Laboratory data

Measurements on RbMnF3 (Pm-3m, cubic perovskite, 300 K) yield a volume thermal expansion coefficient of 57 10⁻⁶/K.
By experiment, one obtains for Ca3Fe2Si3O12 (Ia-3d, garnet, 300 K) a volume thermal expansion coefficient of 20.6 10⁻⁶/K.
Measurements on Ba2MgWO6 (Fm-3m, cubic perovskite, 298 to 1473 K) yield a volume thermal expansion coefficient of 36.4 10⁻⁶/K.
By experiment, one obtains for SiO2 (stishovite) a volume thermal expansion coefficient of 14 10⁻⁶/K.
By experiment, one obtains for PCl5 (mean over range, 90 to 194 K) a volume thermal expansion coefficient of 220 10⁻⁶/K.
Measurements on Fe2O3 (R-3c, hematite) yield a volume thermal expansion coefficient of 24.2 10⁻⁶/K.
Measurements on KIO3 (mean over range, 195 to 288 K) yield a volume thermal expansion coefficient of 95 10⁻⁶/K.
Measurements on Bi (solid at the melting point) yield a volume thermal expansion coefficient of 40 10⁻⁶/K.
By experiment, one obtains for Ho (P63/mmc, hcp, 297 K) a volume thermal expansion coefficient of 33.6 10⁻⁶/K.
Measurements on Tl (298 K) yield a volume thermal expansion coefficient of 90 10⁻⁶/K.
Measurements on CaF2 (fluorite, 273.15 K) yield a volume thermal expansion coefficient of 54.9 10⁻⁶/K.
By experiment, one obtains for SbI3 (194 to 290 K) a volume thermal expansion coefficient of 170 10⁻⁶/K.
Measurements on SiO2 (crystalline, molar volume 22.69 cm3, 298 K) yield a volume thermal expansion coefficient of 35 10⁻⁶/K.
Measurements on Au (273 to 373 K) yield a volume thermal expansion coefficient of 44.11 10⁻⁶/K.
Measurements on Be3Al2Si6O18 (emerald (beryl), 313 K) yield a volume thermal expansion coefficient of 1.68 10⁻⁶/K.
By experiment, one obtains for (Mg0.91Fe0.09)2SiO4 (Fd-3m, ringwoodite, thermal pressure fit to high-pressure data, Anderson gold pressure scale, 300 K) a volume thermal expansion coefficient of 25 10⁻⁶/K.